Reported measurements

[lab-measured] Al2O3 (film, Al 2p3/2, thin oxide film on NiAl(110), for Al): core-level binding energy = 74.91 eV
[lab-measured] Co (3p, for Co): core-level binding energy = 59 eV
[lab-measured] Te (3d5/2, for Te): core-level binding energy = 572.85 eV
[lab-measured] Pb (5p1/2, for Pb): core-level binding energy = 106.6 eV
[lab-measured] Na2MoO4 (1s, for Na): core-level binding energy = 1070.9 eV
[lab-measured] V (2p3/2, for V): core-level binding energy = 513 eV
[lab-measured] LaFeO3 (powder, perovskite, 2p3/2, C 1s at 284.8 eV, for Fe, 298 K): core-level binding energy = 710.8 eV
[lab-measured] La2O3 (3d5/2, for La): core-level binding energy = 835.9 eV
[lab-measured] PbS (Fm-3m, film, rock-salt, 2p1/2, for S): core-level binding energy = 161.7 eV
[lab-measured] Eu (4d, 9D6 multiplet component, for Eu): core-level binding energy = 127.7 eV
[lab-measured] Nd (3d5/2, for Nd): core-level binding energy = 978 eV
[lab-measured] S (2s, for S): core-level binding energy = 230.9 eV